Reported measurements

Experiment gives InP (long-wavelength electronic limit n_inf, extrapolated) a refractive index of 3.1.

Experiment gives GaSb (at 10000 nm) a refractive index of 3.8.

Experiment gives S4N4 (P21/c, middle principal value) a refractive index of 2.

Experiments find that MgPt(CN)4(H2O)7 (at 656 nm, tetragonal, along c) has a refractive index of 1.9.

Experiment gives MnSiF6(H2O)6 (at 589 nm, greatest principal value) a refractive index of 1.4.

Experiment gives MgF2 (P42/mnm, at 589 nm, sellaite, relative to air, along c) a refractive index of 1.4.

Experiment gives Al(OH)3 (at 589 nm, gibbsite, anisotropic crystal) a refractive index of 1.6.

Experiments find that K2Mg(SO4)2(H2O)4 (at 589 nm, least principal value) has a refractive index of 1.5.

Experiments find that Lu3Al5O12 (at 310 nm, Pr-doped) has a refractive index of 1.8.

Experiment gives MgF2 (at 1030 nm) a refractive index of 1.4.

Experiment gives Ga (at 633 nm, labelled ordinary ray) a refractive index of 2.4.

Experiments find that Na0.6Ca0.4Al1.4Si2.6O8 (at 589 nm, plagioclase (andesine), middle principal value) has a refractive index of 1.6.